Laboratory data

When SrAg5 (hexagonal) is measured, the unit cell is a = 5.67 Å, c = 4.62 Å.